Experimental results

Experiment gives HF (solid, from low-temperature heat capacity, calorimetric) a Debye temperature of 177 K.
Experiment gives Sn17Zn7P22I8 (inverse clathrate, Debye term of fit with two Einstein-like modes, calorimetric) a Debye temperature of 240 K.
Experiment gives PbTe (powder, average of cation and anion sublattice values from atomic displacements, diffraction) a Debye temperature of 135.9 K.
Experiment gives Pd (fitted where Cv is about half the Dulong-Petit value, calorimetric) a Debye temperature of 275 K.
Experiments find that AlN (adamantine) has a Debye temperature of 950 K.
Experiment gives AgI (F-43m, zinc-blende, approximate rounded value, literature scatter up to 20%) a Debye temperature of 130 K.
Experiments find that GaAs (cubic) has a Debye temperature of 344 K.
Experiment gives RbF (Fm-3m, NaCl type, approximate, temperature dependent) a Debye temperature of 240 K.